Reported measurements

- Ti2ZrHf0.5VNb0.5Al0.75 (Pm-3m, polycrystal, B2, as-cast, arc-melted): unit cell (measured) a = 3.309 Å
- Al (temperature not stated; used for T = 0 calculation): unit cell (measured) a = 4.032 Å
- MoB (I41/amd, tetragonal): unit cell (measured) a = 3.1 Å, c = 16.97 Å
- Hg3In2Te6 (F-43m, powder, defect zincblende, 298 K): unit cell (measured) a = 6.293 Å
- LuCoB4 (298 K): unit cell (measured) a = 5.827 Å, b = 11.28 Å, c = 3.327 Å
- NdRu3B2 (P6/mmm, hexagonal CeCo3B2 type): unit cell (measured) a = 5.538 Å
- Na2Fe2F7 (monoclinic weberite type (Z = 16), 298 K): unit cell (measured) a = 12.676 Å, b = 7.422 Å, c = 24.71 Å
- Al3Si3N5O3 (β): unit cell (measured) a = 7.691 Å